Values from experiment

[experimental] Nb (bcc): superconducting temperature = 9.5 K
[experimental] C4RbHg: superconducting temperature = 0.99 K
[experimental] SiMo3 (Pm-3n, A15): superconducting temperature = 1.4 K
[experimental] Bi2La0.25Pr0.25Ca2.5Cu2O8 (ceramic, 2212, magnetic transition, approximate, sintered in O2, oxygen content not determined): superconducting temperature = 60 K
[experimental] Al2La: superconducting temperature = 3.23 K
[experimental] Ba(Fe0.961Rh0.039)2As2: superconducting temperature = 14 K
[experimental] Ga (ordinary bulk form): superconducting temperature = 1.1 K
[experimental] Ba24Ge100 (clathrate, ambient pressure): superconducting temperature = 0.24 K
[experimental] La1.8Ba0.2CuO3.9 (214 structure, transition midpoint): superconducting temperature = 30 K
[experimental] Os (P63/mmc, hcp): superconducting temperature = 0.65 K
[experimental] CeCu2Si2 (I4/mmm, ThCr2Si2 type, approximate, zero resistivity): superconducting temperature = 0.5 K
[experimental] Ta (film, β, tetragonal, sputtered film at 4 to 5 kV): superconducting temperature = 0.5 K
[experimental] Y0.8Ca0.2Ba2Cu2.85Ni0.15O7 (ceramic, nominal composition, oxygen content 7-delta): superconducting temperature = 76 K
[experimental] Ga0.7Pt0.3 (C1): superconducting temperature = 2.9 K
[experimental] Rb3C60: superconducting temperature = 28 K
[experimental] Mo0.30V0.70: superconducting temperature = 0.76 K